Measured properties

As measured, YBa2Cu3O7 (incongruent, peritectic decomposition in O2, oxygen-deficient) is found to have a melting point of 1030 °C.
As measured, KThF5 is found to have a melting point of 893 °C.
As measured, Cu2SnS3 (ZnS type) is found to have a melting point of 845 °C.
ScI3 (hexagonal) was studied experimentally, and its melting point equals 920 °C.